Reported measurements

compound	heat capacity (lab-measured) [cal/(mol K)]
C (diamond, 298.15 K)	1.449
P4S7 (298 K)	57.919
Sn (metallic, mean over 0-100 C, 273 to 373 K)	6.59
PbCl2 (298 K)	18.42